Table 4. Band gap of some solids
Material	$E_g$ (eV)
KYGeS4	3.15
YRuB2	0